Values from experiment

composition	longitudinal speed of sound (lab-measured) [km/s]
Al2O3 (R-3c, polycrystal, corundum, 298 K)	10.845
Mn1.65Fe1.305Mg0.006Ca0.039Al2Si3O12 (Ia-3d, garnet, along [100])	8.51
Al (along [100], 298 K)	6.284
CaSO4 (Cmcm, anhydrite)	6.15
CaCO3 (calcite, isotropic polycrystalline average)	6.34
AlSb (F-43m, zincblende, along [100])	4.53
SiC	11.2
CsAl(SO4)2(H2O)12 (Hill average of single-crystal constants, 298 K)	3.973